Measured properties

compound & method & density [g/cm³] \\
\hline
ZnBr2 (orthorhombic) & experiment & 4.2 \\
NaSbO2(H2O)3 & experiment & 2.9 \\
ZnGa2Se4 (tetragonal, directly measured, not X-ray) & experiment & 5.1 \\
Fe3O4 (Fd-3m, magnetite, calculated from X-ray cell) & experiment & 5.2 \\
LiAlSi2O6 (C2/c, spodumene) & experiment & 3.2 \\
BN (cubic β-BN) & experiment & 3.5 \\
TiN (fcc, from lattice parameter) & experiment & 5.4 \\
Sr (Fm-3m, ccp, 298 K) & experiment & 2.6 \\
Bi7Te3 (R-3m, hedleyite, calculated from cell) & experiment & 8.9 \\
Mg2SiO4 (300 K) & experiment & 3.2 \\
BaMg(CO3)2 (norsethite) & experiment & 3.8 \\
ZnSiAs2 & experiment & 4.7 \\
FeTiO3 (ilmenite, approximate specific gravity of mineral) & experiment & 4.7 \\
NiSe1.15 (orthorhombic superstructure of NiAs type, 293 K) & experiment & 7.1 \\
NiPtBr6(H2O)6 (trigonal) & experiment & 3.7 \\
MnTiO3 (R-3, ilmenite) & experiment & 4.5 \\